LiAl is a metal (E_g = 0 eV). How wide is the band gap in CuAlS₂? It's 3.5 eV. AgAlSnSe₄ is a semiconductor. Its band gap is 1.85 eV. For LiAlB₁₄, E_g = 1.82 eV. For PdAuScAl, the band gap is zero. What is the band gap of AlN? It is approximately 6.2 eV. Ti₃Al has no band gap: it is a metal. YbAl₂ is a metallic conductor, and has no band gap. Sr₃Al₂O₆ possesses a band gap of around 6.3 eV. Th₃Al₂ has no band gap: it is a metal.